Values from experiment

compound & method & static permittivity \\
\hline
BaTiO3 (ceramic, perovskite, poled ceramic, sample II, along poling axis, constant stress, along c, 298 K) & experiment & 1700 \\